Li2In2GeS6
Bandgap: 3.45 eV

Ba3S(GeOS3)
Bandgap: 3.63 eV

zirconium monogermanide
Bandgap: 0 eV

Cr2Ge2Te6
Bandgap: 0.6 eV

Li2ZnGeSe4
Bandgap: 2.5 eV

Bi12GeO20
Bandgap: 3.25 eV